formula & method & unit cell \\
\hline
Mn2WSn (Fm-3m, L21, 298 K) & experiment & a = 6.317 Å \\
Ba0.63K0.37BiO3 (Pm-3m, cubic perovskite) & experiment & a = 4.289 Å \\
Ca10(SiO4)3(SO4)3F2 (fluorellestadite, 1073 K) & experiment & a = 9.559 Å, c = 7.013 Å \\
LaNi4.5Al0.5 (after hydrogenation-dehydrogenation cycling) & experiment & a = 5.029 Å, c = 4.002 Å \\
Re2O7 (orthorhombic) & experiment & c = 12.5 Å \\
Ag2ZnSnS4 (tetragonal) & experiment & a = 5.776 Å \\
Cu2Hg2SF6 (cubic) & experiment & a = 10.735 Å \\
Nb0.37Re0.63 (I-43m, chi, α-Mn type (A12)) & experiment & a = 9.67 Å \\
(Zr0.46Gd0.23Ce0.17Ti0.08U0.04La0.02)O1.88 (Fm-3m, ceramic, fluorite, phase in multiphase ceramic, average EDS composition, 298 K) & experiment & a = 5.2 Å \\
Si44.5I9.5 (Pm-3n, clathrate-I) & experiment & a = 10.419 Å \\
KAl2(AlSi3O10)(OH)2 (muscovite 2M1) & experiment & a = 5.19 Å, b = 9.04 Å, c = 20.08 Å \\
InPO4(H2O)2 (β, monoclinic) & experiment & b = 10.223 Å \\